[lab-measured] Rb2S (for Rb-S): bond length = 3.32 Å
[lab-measured] Ti0.975Zr0.025O2 (P42/mnm, ceramic, rutile, average over the octahedron's bonds, for Ti-O): bond length = 1.9633 Å
[lab-measured] Y0.8Pr0.2Ba2Cu3O7 (orthorhombic, Cu(2)-O(3) bond, for Cu-O): bond length = 1.9661 Å
[lab-measured] Ca3Sc2Si3O12 (Ia-3d, garnet, shorter of two Ca-O distances, for Ca-O): bond length = 2.39 Å
[lab-measured] RbMnCl3 (P63/mmc, hexagonal, hexagonal BaTiO3 type, average, for Mn-Cl): bond length = 2.51 Å
[lab-measured] Fe2O3 (for Fe-O): bond length = 2.03 Å
[lab-measured] UO2(NO3)2(H2O)6 (water 2, H1, for O-H): bond length = 0.98 Å
[lab-measured] Lu3Al5O12 (Ia-3d, garnet, shorter of the two dodecahedral-site bond lengths, for Lu-O): bond length = 2.276 Å
[lab-measured] NaMoO2 (R-3m, α-NaFeO2 type, for Mo-Mo): bond length = 2.92 Å
[lab-measured] Co (amorphous, film, for Co-Co): bond length = 2.48 Å
[lab-measured] LuFeO3 (Pnma, powder, orthorhombic perovskite, Pbnm setting, shortest Fe-O, to O(2), for Fe-O): bond length = 2 Å
[lab-measured] PuOI (P4/nmm, PbFCl type, for Pu-I): bond length = 3.44 Å
[lab-measured] GaP (for Ga-P, 300 K): bond length = 2.36 Å
[lab-measured] Er2Ge2O7 (P41212, shortest listed, Ge-O(2), for Ge-O): bond length = 1.733 Å
[lab-measured] Fe2O3 (R-3c, corundum, nearest cation-cation pair along [001], for Fe-Fe, along c): bond length = 2.89 Å
[lab-measured] Sb2O3 (cubic (senarmontite), for Sb-O): bond length = 1.98 Å